Measured properties

ZnS (polycrystal, at 12000 nm, CVD, 298 K) | experimental | refractive index 2.17
TiO2 (P42/mnm, rutile) | experimental | refractive index 2.8
YVO4 (I41/amd, at 1550 nm, zircon, along c) | experimental | refractive index 2.1486
Na2SO4(H2O)10 (at 589 nm, mirabilite, middle principal value) | experimental | refractive index 1.396
Mn2Cl(OH)3 (at 589 nm, kempite, least principal value) | experimental | refractive index 1.684
Na7Al(CO3)2(HCO3)2F4 (at 589 nm, barentsite, greatest principal value) | experimental | refractive index 1.53
CaAl4O7 (C2/c, at 589 nm, grossite, least principal value) | experimental | refractive index 1.618
Na (film, at 254 nm, 298 K) | experimental | refractive index 0.026
CsNO3 (at 589 nm, hexagonal, along c, 298 K) | experimental | refractive index 1.56
Ca1.98Al2.01Mn1.00Si3.00O12(OH) (at 589 nm, epidote, synthetic, least principal value) | experimental | refractive index 1.731
Pb3Cu(CrO4)(SiO3)(OH)4(H2O)2 (at 589 nm, macquartite, middle principal value) | experimental | refractive index 2.31
Sr0.75Ba0.25Nb2O6 (at 630 nm) | experimental | refractive index 2.3